Measurements on LiAlSi2O6 (at 589 nm, high-temperature tetragonal spodumene, along c) yield a refractive index of 1.5.
By experiment, one obtains for MnWO4 (P2/c, at 589 nm, huebnerite, greatest principal value) a refractive index of 2.3.
Measurements on Ca5(PO4)3F (at 589 nm, apatite, mineral) yield a refractive index of 1.6.
By experiment, one obtains for NaAl3(PO4)2(OH)4(H2O)2 (at 589 nm, wardite, mean index) a refractive index of 1.6.